Experimental results

Measurements on Co2SiO4 (Pnma, orthorhombic) yield a density of 4.74 g/cm³.